Measured properties

By experiment, one obtains for CaMg(CO3)2 (dolomite, at about 100 MHz, along c) a static permittivity of 6.6.
Measurements on Na0.5Bi0.5TiO3 (R3m, rhombohedral perovskite, poled, along [001], 298 K) yield a static permittivity of 600.
By experiment, one obtains for ZrTiO4 (ceramic, cation-ordered, at 8.6 GHz) a static permittivity of 39.
By experiment, one obtains for BaTiO3 (perovskite, constant stress, along polar axis, along c) a static permittivity of 168.